Experimental results

composition & method & hyperfine field [kOe] \\
\hline
Au0.843Fe0.157 (approximate average, infinite-cluster subspectrum, aged 6 months, for Fe, 69 K) & experiment & 227 \\
(Fe0.78Rh0.22)2O3 (R-3c, corundum, for Fe, 82 K) & experiment & 530 \\
CoCl2(H2O)2 (35Cl nucleus, for Cl, 4 K) & experiment & 27.558 \\
Fe2O3 (R-3c, hematite, extremely thin surface layer on ferrihydrite, field reduced from bulk, for Fe, 298 K) & experiment & 513 \\
Nd2Fe17N2.6 (6c site, for Fe, 85 K) & experiment & 362 \\
FeSO4 (for Fe, 4.2 K) & experiment & 185 \\
Fe4N (γ', one of three Fe subspectra, for Fe) & experiment & 219 \\
Y3Fe5O12 (octahedral 16a site, for Fe) & experiment & 486 \\
Fe3Si (ordered Fe3Al type, D site, 8 Fe nearest neighbours, for Fe, 298 K) & experiment & 310 \\
Fe0.96Co0.04 (film, Fe with two Co in first two shells, electrodeposited, for Fe) & experiment & 358 \\
Fe0.985Ni0.015 (for Ni, 80 K) & experiment & 241 \\
EuSe (Fm-3m, rock-salt, saturation value, Eu2+, Eu-151, for Eu) & experiment & 286 \\